Laboratory data

composition	heat capacity (lab-measured) [cal/(mol K)]
Ce (β, 298.15 K)	6.44
K2SO4 (287 to 371 K)	33.1